Experimental results

Pd was studied experimentally, and its stacking-fault energy equals 0.18 J/m².
Ag0.97Sn0.03 (solid solution) was studied experimentally, and its stacking-fault energy equals 0.015 J/m².
As measured, Ti (P63/mmc, hcp, prismatic plane fault) is found to have a stacking-fault energy of 0.15 J/m².
Ni (Fm-3m, fcc, intrinsic) was studied experimentally, and its stacking-fault energy equals 0.125 J/m².
As measured, Al (fcc) is found to have a stacking-fault energy of 0.135 J/m².
Cu was studied experimentally, and its stacking-fault energy equals 0.042 J/m².
Ag was studied experimentally, and its stacking-fault energy equals 0.016 J/m².
Cu0.768Al0.100Zn0.132 was studied experimentally, and its stacking-fault energy equals 0.007 J/m².
As measured, Cu0.729Al0.043Zn0.228 is found to have a stacking-fault energy of 0.01 J/m².
As measured, Ag0.75Zn0.25 is found to have a stacking-fault energy of 0.003 J/m².
As measured, Ag (Fm-3m, fcc) is found to have a stacking-fault energy of 0.016 J/m².
Pt (fcc, intrinsic stacking fault) was studied experimentally, and its stacking-fault energy equals 0.322 J/m².
As measured, Ti0.46Al0.54 (P4/mmm, gamma, L1_0, superlattice intrinsic fault on {111}, tetragonal elastic constants, 298 K) is found to have a stacking-fault energy of 0.143 J/m².
As measured, Cd (intrinsic fault, 298 K) is found to have a stacking-fault energy of 0.175 J/m².
As measured, Al (fcc, 723 K) is found to have a stacking-fault energy of 0.14 J/m².
As measured, Cu3Au (Pm-3m, L1_2, complex stacking fault (CSF), ordered phase) is found to have a stacking-fault energy of 0.013 J/m².